compound & method & static permittivity \\
\hline
CaGa0.5Ta0.5O3 (ceramic, microwave frequency) & experiment & 25 \\
BaTiO3 (ceramic, perovskite, grain size above about 10 um, includes domain wall contribution) & experiment & 1700 \\